Reported measurements

Task: give the experimental result for Zn3Pb3TeP2O14 (kuksite, trigonal).
Answer: unit cell a = 8.392 Å, c = 5.204 Å

Task: give the experimental result for Ga0.47In0.53As (F-43m, zincblende, lattice matched to InP).
Answer: unit cell a = 5.869 Å

Q: What unit cell has been measured for FeSe2 (marcasite type (ferroselite), 298 K)?
A: c = 3.584 Å.

Task: give the experimental result for TmBa2Cu3O7 (nominal O7).
Answer: unit cell c = 11.715 Å

Task: give the experimental result for MgSeO3(H2O)2 (monoclinic, P21/n setting).
Answer: unit cell a = 6.49 Å, b = 8.8 Å, c = 7.62 Å

Task: give the experimental result for Co3(AsO4)2(H2O)8 (erythrite).
Answer: unit cell a = 10.2 Å, b = 13.37 Å, c = 4.74 Å

Task: give the experimental result for Nd3Ni10Co3B2 (P6/mmm, 1.5 K).
Answer: unit cell a = 5.003 Å, c = 10.865 Å

Task: give the experimental result for Fe0.902O (Fm-3m, wüstite).
Answer: unit cell a = 4.3 Å

Task: give the experimental result for Na8Eu2(Ge2S6)2 (monoclinic).
Answer: unit cell a = 6.848 Å, b = 11.812 Å, c = 7.735 Å

Q: What unit cell has been measured for Cs3P3O9(H2O)?
A: a = 10.61 Å, b = 7.966 Å, c = 8.172 Å.

Q: What unit cell has been measured for GaPO4 (trigonal (quartz form), 298 K)?
A: a = 4.904 Å, c = 11.048 Å.

Q: What unit cell has been measured for Al0.65Zn0.35 (Fm-3m, A1 (fcc))?
A: a = 4.019 Å.

Q: What unit cell has been measured for Fe0.2Ni0.8 (Fm-3m, fcc, 298 K)?
A: a = 3.54 Å.

Q: What unit cell has been measured for YH0.12 (300 K)?
A: a = 3.654 Å, c = 5.765 Å.

Task: give the experimental result for SbSeI (orthorhombic).
Answer: unit cell a = 8.698 Å, b = 10.412 Å, c = 4.127 Å

Task: give the experimental result for EuSe (298 K).
Answer: unit cell a = 6.191 Å

Task: give the experimental result for C (C60 fullerene phase, a=11.16 A).
Answer: unit cell a = 11.16 Å, b = 8.17 Å

Q: What unit cell has been measured for Al2O3 (θ)?
A: a = 5.64 Å, b = 2.92 Å.

Task: give the experimental result for AgPb3MnSb5S12 (uchucchacuaite).
Answer: unit cell a = 12.67 Å, b = 19.32 Å, c = 4.38 Å

Q: What unit cell has been measured for TiN (293 K)?
A: a = 4.239 Å.

Q: What unit cell has been measured for TbNi0.2Ga1.8 (P63/mmc, CaIn2 type)?
A: a = 4.339 Å, c = 7.418 Å.

Q: What unit cell has been measured for P4N4Cl8?
A: a = 10.82 Å, c = 5.95 Å.

Task: give the experimental result for Nb3Ni3O (Fd-3m, eta (filled Ti2Ni type)).
Answer: unit cell a = 11.2 Å

Q: What unit cell has been measured for Li5.47Cs2(OH)1.47(H2O)7.8Al6Si6O24 (P63, cancrinite type)?
A: a = 12.416 Å, c = 4.97 Å.